Ne (solid, low-temperature solid) | experimental | bulk modulus 1.1 GPa
RbMnF3 (Pm-3m, perovskite (cubic), adiabatic, 295 K) | experimental | bulk modulus 67 GPa
Au (measurement temperature between 1 and 300 K) | experimental | bulk modulus 173 GPa
Ta4AlC3 (β) | experimental | bulk modulus 261 GPa
UAs | experimental | bulk modulus 90 GPa
Ir (Fm-3m, fcc) | experimental | bulk modulus 358 GPa
BaTe (isothermal, 298 K) | experimental | bulk modulus 34 GPa
NaCl (Fm-3m, rock salt, isothermal, 297 K) | experimental | bulk modulus 23 GPa
GaN (4-coordinated) | experimental | bulk modulus 189 GPa
KI (298 K) | experimental | bulk modulus 12 GPa
Pd (fcc, adiabatic, approximate) | experimental | bulk modulus 189 GPa
Ni24.25Co24.25Fe24.25Cr24.25Pd3 (fcc, 3rd-order Birch-Murnaghan fit) | experimental | bulk modulus 171 GPa
B4C (ceramic) | experimental | bulk modulus 230 GPa
FeS (P63/mmc, FeS V (NiAs-type), high-pressure possibly low-spin form, extrapolated to zero pressure, K' fixed at 4, 1000 K) | experimental | bulk modulus 54 GPa
SiO2 (quartz) | experimental | bulk modulus 36 GPa
NaCl (Fm-3m, rock salt, adiabatic, from single-crystal elastic constants, 298 K) | experimental | bulk modulus 25 GPa
FeO (wüstite, isothermal) | experimental | bulk modulus 150 GPa
V (Im-3m, bcc, derived from single-crystal elastic constants, 298 K) | experimental | bulk modulus 156 GPa
Ni (hard temper, typical value, 293 K) | experimental | bulk modulus 188 GPa
Ni (Fm-3m, fcc) | experimental | bulk modulus 181 GPa
TiB2 | experimental | bulk modulus 244 GPa
MgAl2O4 (Fd-3m, spinel, natural crystal, adiabatic, before heat treatment, 723 K) | experimental | bulk modulus 198 GPa
Fe3C (Pnma, cementite, orthorhombic, from 0-73 GPa compression fit, 300 K) | experimental | bulk modulus 175 GPa
Mo (Im-3m, bcc (A2)) | experimental | bulk modulus 268 GPa
SiO2 (amorphous, adiabatic, from measured elastic constants) | experimental | bulk modulus 37 GPa
Ni24.25Co24.25Fe24.25Cr24.25Pd3 (fcc, third-order Birch-Murnaghan fit) | experimental | bulk modulus 171 GPa
C (Fd-3m, diamond, 13C enriched (13C fraction 0.992)) | experimental | bulk modulus 443 GPa
I | experimental | bulk modulus 8.7 GPa
BaCrO4 | experimental | bulk modulus 53 GPa
Cd (isothermal, 300 K) | experimental | bulk modulus 45 GPa
Ca5Al2Sb6 | experimental | bulk modulus 39 GPa
Ca (Fm-3m, fcc) | experimental | bulk modulus 17 GPa